{"formula": "Cr (adiabatic, 298 K)", "source": "lab-measured", "elastic constant C12 [GPa]": 67.8}
{"formula": "(ZrO2)0.8212(Y2O3)0.1788 (cubic, 973 K)", "source": "lab-measured", "elastic constant C12 [GPa]": 94}
{"formula": "KNbO3 (orthorhombic)", "source": "lab-measured", "elastic constant C12 [GPa]": 96}
{"formula": "InSb (293 K)", "source": "lab-measured", "elastic constant C12 [GPa]": 36.7}